{"formula": "AlCl3 (AlCl3 type)", "source": "measured", "unit cell": "b = 10.21 Å"}
{"formula": "La0.8Sr0.2Co0.4Fe0.6O3 (powder, orthorhombic perovskite)", "source": "measured", "unit cell": "a = 5.44 Å, b = 5.5 Å, c = 7.69 Å"}
{"formula": "BaTiSi3O9 (P-6c2, benitoite)", "source": "measured", "unit cell": "a = 6.64 Å, c = 9.76 Å"}
{"formula": "CdNd2S4 (trigonal)", "source": "measured", "unit cell": "a = 4.6 Å, c = 8 Å"}
{"formula": "Ce (P63/mmc, alpha, hcp, 298 K)", "source": "measured", "unit cell": "a = 3.66 Å"}
{"formula": "(NH4)4NpF8", "source": "measured", "unit cell": "a = 13.05 Å, b = 6.68 Å, c = 13.68 Å"}
{"formula": "GdIH0.80 (P63mc, 2s)", "source": "measured", "unit cell": "a = 3.98 Å, c = 20.83 Å"}
{"formula": "Sb5O7I (6MC1 (zeta))", "source": "measured", "unit cell": "a = 6.77 Å, b = 38.46 Å, c = 13.4 Å"}
{"formula": "VSb2 (I4/mcm, C16)", "source": "measured", "unit cell": "a = 6.55 Å, c = 5.64 Å"}
{"formula": "Ca5Bi3", "source": "measured", "unit cell": "a = 12.72 Å, b = 9.67 Å, c = 8.43 Å"}
{"formula": "Sr2TaO3N (I4/mmm, K2NiF4 type)", "source": "measured", "unit cell": "a = 4.04 Å, c = 12.6 Å"}
{"formula": "Bi2WO6 (orthorhombic)", "source": "measured", "unit cell": "a = 5.47 Å, b = 5.44 Å, c = 16.4 Å"}